Experimental results

Task: give the experimental result for KNbO3 (orthorhombic, clamped, along axis 1, 298 K).
Answer: static permittivity 37

Q: What static permittivity has been measured for Pb(Mg0.2467Nb0.4933Ti0.26)O3 (Mn-doped)?
A: 660.

Q: What static permittivity has been measured for S (aged casting, static or low frequency)?
A: 3.6.

Q: What static permittivity has been measured for Mg2Al4Si5O18 (ceramic, cordierite, approximate)?
A: 5.

Q: What static permittivity has been measured for GaAs (F-43m, zincblende, unclamped)?
A: 12.5.

Task: give the experimental result for BaTiO3 (tetragonal, constant stress, engineered neutral domains, domain size 15 um, along [111], 298 K).
Answer: static permittivity 2853

Task: give the experimental result for La6Mg4Nb2W2O24 (ceramic, A-site deficient perovskite, microwave frequency, 98% dense).
Answer: static permittivity 25.8

Task: give the experimental result for BaTi0.96Sn0.04O3 (ceramic, orthorhombic, 298 K).
Answer: static permittivity 1900

Q: What static permittivity has been measured for BeO (ceramic, at 1 MHz)?
A: 6.7.

Task: give the experimental result for PbWO4 (at 1.59 kHz, in the basal plane, 297.5 K).
Answer: static permittivity 23.6

Q: What static permittivity has been measured for Na0.5K0.5NbO3 (ceramic, poled ceramic, constant stress, along perpendicular to poling direction)?
A: 600.

Task: give the experimental result for H2O (ice, low-frequency limit, annealed crystal, in the basal plane, 195 K).
Answer: static permittivity 125.9

Q: What static permittivity has been measured for Ba4.5Gd9Ti18O54 (ceramic, at microwave frequency)?
A: 76.

Q: What static permittivity has been measured for BaTiO3 (ceramic, sintered commercial hydrothermal powder, not fully dense, 293 K)?
A: 4090.

Q: What static permittivity has been measured for AgCl (table mostly at 300 K)?
A: 12.3.

Task: give the experimental result for GaSb (300 K).
Answer: static permittivity 15.2